Measured properties

LiNbO3 (3m, r33, unclamped, near-stoichiometric Li/Nb=0.99) by measurement -> Pockels coefficient 38.3 pm/V
BaB2O4 (at 1064 nm, β, r22 (printed as d22), effective) by measurement -> Pockels coefficient 2.2 pm/V